Values from experiment

| composition | diffusion prefactor D0 [cm²/s], lab-measured |
|---|---|
| ZrSiO4 (zircon, for He) | 0.46 |
| Nb (bcc, interstitial solute, for H) | 0.0005 |
| Cd (P63/mmc, hcp, self-diffusion, for Cd, in the basal plane) | 0.18 |
| Cd (for Ag, 453 to 573 K) | 2.21 |
| Au0.525Cd0.475 (for Au, 623 to 873 K) | 0.23 |
| Co0.4Fe0.6 (fcc, interdiffusion, for Co-Fe, 1273 to 1673 K) | 0.0058 |
| Ti (polycrystal, β, second of two listed Arrhenius terms, for Fe, 1173 to 1873 K) | 2.7 |
| Au (for Co, 975 to 1221 K) | 0.068 |
| Ag0.513Mg0.487 (Pm-3m, B2, for Ag, 773 to 973 K) | 0.38 |
| Ti (α, for H, 923 to 1123 K) | 0.0145 |
| U (γ, chemical diffusion, up to solubility limit, for Fe, 1063 to 1273 K) | 1.3 |
| Mo0.75W0.25 (for Mo, 1973 to 2573 K) | 62 |
| Pu0.967Ga0.033 (polycrystal, ε, for Pu, 847 to 917 K) | 0.000698 |
| Ag0.5Au0.5 (for Ag, 973 to 1273 K) | 0.39 |
| Hf (β, for Hf, 2058 to 2433 K) | 0.0048 |
| Ti0.903Mn0.097 (β (bcc), tracer diffusion, straight-line Arrhenius fit, for Ti) | 0.019 |
| Si (for As, 1300 to 1600 K) | 34 |
| SiO2 (amorphous, for Au) | 8.2e-10 |
| Hf (P63/mmc, α, hcp, for Hf, along c) | 0.86 |
| Ti (alpha, for Al, in the basal plane, 1036 to 1140 K) | 66 |
| As2Se3 (amorphous, for Cu, 373 to 473 K) | 0.05 |
| ZnS (Zn pressure 1 atm, for Zn, 1213 to 1303 K) | 15000 |
| Pd0.9Ni0.1 (for T) | 0.0043 |
| Mo (Im-3m, bcc, low-temperature term of two-exponential fit, for Mo) | 0.13 |